Experimental results

compound	effective paramagnetic moment (measured) [μB]
Fe(H2O)6(ClO4)2 (for Fe)	5.11
K2ReCl6 (value at 300 K, for Re, 300 K)	3.25
Tm (hcp, for Tm)	7.6
U(SO4)2 (Curie-Weiss fit, for U, 150 to 300 K)	3.46
U0.4Gd0.6Ga2 (P6/mmm, AlB2 type, average over U and Gd atoms)	5.7
Fe3Ge (P63/mmc, hexagonal D0_19 (ε), for Fe)	3.6
NdOs4Sb12 (Im-3, filled skutterudite, Curie-Weiss fit above about 50 K, for Nd)	3.84
CoF2(H2O)4 (for Co, 77 to 323 K)	5.2